Table 7. Bandgap of some solids
Material	Eg (eV)
europium monotelluride	2.0
europium(II) sulfide (EuS)	1.65